Experiment gives Si (double donor, first donor level (0/+), optical, for Se) a defect level below the conduction band of 306.6 meV. Experiment gives SiC (P63mc, 6H, acceptor, k2 site, for V) a defect level below the conduction band of 780 meV.